Values from experiment

compound	core-level binding energy (experimental) [eV]
ZrO2 (O 1s, average of database entries, for O)	530.7